{"formula": "Na (bcc, 293 K)", "source": "measured", "density [g/cm³]": 0.9712}
{"formula": "(NH4)2SnBr6 (cubic, 298 K)", "source": "measured", "density [g/cm³]": 3.5}